| compound | formation enthalpy [kcal/mol], experimental |
|---|---|
| KH (298 K) | -13.819 |
| CdF2 (298 K) | -164.9 |
| Cd3Cu2 (298 K) | -3 |
| C (diamond, 298 K) | 0.453 |
| SrS (alternative value) | -113 |
| K3Bi (Na3Bi type, 298 K) | -54.1 |
| As2O3 (claudetite, 298 K) | -156.16 |
| Tb2O3 (body-centred cubic, 298.15 K) | -445.6 |
| Te (amorphous, amorphous precipitate, relative to crystalline Te, 298 K) | 2.7 |
| Pb(CNS)2 (298 K) | 27.5 |
| YbTl3 (Pm-3m, AuCu3 type, 298 K) | -26.21 |
| PuOCl (298 K) | -219.7 |
| Rb3Ti2Br9 | -606.4 |
| CoSO4(H2O)6 (298 K) | -641.4 |
| MnCO3 (crystalline, from calorimetric data) | -208.6 |
| CaH2 | -45.1 |
| LiNO3 (298 K) | -115.47 |
| ZnI2 (from solid iodine) | -49.231 |
| Al2SiO5 (andalusite, 298 K) | -617 |
| Mn(OH)3 (298 K) | -221 |
| ClF2BF4 (298 K) | -333.3 |
| CaSiO3 (α-wollastonite, 298 K) | -389.75 |
| FeSe0.96 (298 K) | -16 |
| Na2PtBr6 (298 K) | -221.8 |